Experiment gives KAlSi2.2O6.4(H2O)1.89 (merlinoite, 298.15 K) a standard entropy of 348 J/(mol K).